Laboratory data

[experimental] CaB2O4 (Pccn, calciborite, directly measured, natural mineral): density = 2.88 g/cm³
[experimental] Ca (near STP): density = 1.55 g/cm³
[experimental] CuTi2(PO4)2O2 (P21/c, powder, α): density = 3.71 g/cm³
[experimental] Al2O3 (polycrystal, high-purity FP fibre): density = 3.96 g/cm³
[experimental] Na2Al2Si3O10(H2O)2 (natrolite, approximate, natural mineral): density = 2.2 g/cm³
[experimental] Cu2(UO2)3(OH)10(H2O)5 (roubaultite): density = 5.02 g/cm³
[experimental] Mg0.78Al0.75B14 (Imma, orthorhombic, theoretical density from crystal structure): density = 2.59 g/cm³
[experimental] Na (298 K): density = 0.9712 g/cm³
[experimental] PuOCl (tetragonal, 293 K): density = 8.81 g/cm³
[experimental] Nb2PC (P63/mmc, theoretical density from lattice parameters): density = 7.09 g/cm³
[experimental] Au (given as specific gravity, pure): density = 19.3 g/cm³
[experimental] PdF2 (P42/mnm): density = 5.8 g/cm³